Experimental results

[lab-measured] FeSO4 (1s, for O): core-level binding energy = 532.4 eV
[lab-measured] SnS (3d5/2, for Sn): core-level binding energy = 485.6 eV
[lab-measured] MoSe2 (powder, hexagonal, Se 3d5/2, C 1s reference 284.8 eV, for Se): core-level binding energy = 54.3 eV
[lab-measured] NaBr (3d3/2, for Br): core-level binding energy = 70 eV